Laboratory data

By experiment, one obtains for Si3N4 (2p, for Si) a core-level binding energy of 101.9 eV.